The forbidden gap of trititanium aluminide is 0 eV, as it is metallic.

It takes 2.02 eV to lift an electron across the forbidden gap of AgAlGeSe₄.